The band gap in KHgSbSe3 amounts to about 1.85 eV. The band gap in AgSbS2 amounts to 1.72 eV. $E_g$(GeSbBiTe4) = 0.2 eV. PdSb has a band gap of 0 eV. It is a metal.